compound & method & unit cell \\
\hline
Nb0.6Pt0.4 (P42/mnm, σ-phase) & experiment & a = 9.91 Å, c = 5.12 Å \\
RbCaF3 (Pm-3m, cubic perovskite) & experiment & a = 4.46 Å \\
Mg6Cr2(OH)16CO3(H2O)4 (stichtite, supercell, 2 a0) & experiment & a = 6.17 Å \\
CuITe (I41/amd, tetragonal) & experiment & a = 17.08 Å, c = 4.87 Å \\
Na2Fe5Si8O22(OH)2 (riebeckite) & experiment & a = 9.81 Å, b = 18.01 Å, c = 5.33 Å \\
(ZrO2)0.9(Y2O3)0.1 (Fm-3m, cubic fluorite) & experiment & a = 5.14 Å \\
SiC (α) & experiment & a = 3.1 Å \\
FePt3 (cP4) & experiment & a = 3.9 Å \\
Pb2Br2CO3 (P4/mbm, phosgenite type) & experiment & a = 8.35 Å, c = 9.07 Å \\
NdRh3B2 (P6/mmm, CeCo3B2 type) & experiment & a = 5.47 Å, c = 3.11 Å \\
ScN (rock-salt) & experiment & a = 4.51 Å \\
Ce1.117Fe4B4 (rare-earth sublattice subcell of composite structure, 298 K) & experiment & c = 3.49 Å \\